## TiO2 (P42/mnm, rutile, bulk, 473 K)
Experimental results
thermal conductivity: 5 W/(m K)